Measured properties

formula & method & superconducting temperature [K] \\
\hline
YRh4B4 (P42/nmc, CeCo4B4 type) & experiment & 12 \\
In0.50Tl0.50 & experiment & 2.5 \\
Ag0.175Sn0.175Pb0.175Bi0.175In0.3Te (Fm-3m, NaCl-type) & experiment & 2.7 \\
Ta0.35Nb0.35Hf0.1Zr0.1Ti0.1 (film, bcc, 600 nm thick film) & experiment & 5.3 \\
TiC & experiment & 1.1 \\
Bi2Sr1.5Ca1.5Cu2O8.22 (orthorhombic) & experiment & 67 \\
Ga (bulk, at one atmosphere) & experiment & 1.1 \\
NbN (Fm-3m, NaCl type, highest value reached) & experiment & 16 \\
Hf & experiment & 0.13 \\
YBa2Cu3O7 (orthorhombic Y123 type, oxygen content 7-x) & experiment & 93 \\
Bi2Ir & experiment & 2.3 \\
TbFeAsO0.9F0.1 & experiment & 46 \\
Co3Th7 (D10_2) & experiment & 1.8 \\
PRhZr (Co2Si type) & experiment & 1.6 \\
Ga & experiment & 1.1 \\
YBa2Cu3O6.7 (orthorhombic, approximate, gettered anneal, uniform oxygen deficiency) & experiment & 60 \\